Researchers measured La2Bi4Ti3Fe2O18 and found that its ferroelectric Curie temperature is 600 °C. When BaTiO3 (approximate; impure crystals containing some Sr) is measured, the ferroelectric Curie temperature is 110 °C. When Pb5Ge2SiO11 (grown by glass remelting) is measured, the ferroelectric Curie temperature is 45 °C.